Eu₂CuO₄ exhibits a band gap of about 1.7 eV. The band gap of europium monotelluride is about 2.0 eV.